Laboratory data

Ca3.311Mn2.618Mg0.119Zn0.048Fe0.026Si5.940O18 (at 589 nm, bustamite, least principal value) by measurement -> refractive index 1.662